Measured properties

InP (with In0.53Ga0.47As, InP's edge is higher) was studied experimentally, and its size of the conduction band offset equals 0.2 eV. Si3N4 (with Si, Si3N4's edge is higher) was studied experimentally, and its size of the conduction band offset equals 1.9 eV. As measured, Si (thermal amorphous oxide, approximate, with SiO2, SiO2's edge is higher) is found to have a size of the conduction band offset of 3.2 eV. As measured, CuIn3Se5 (film, derived from valence band offset and band gaps, with CdS, CdS's edge is higher) is found to have a size of the conduction band offset of 0.33 eV.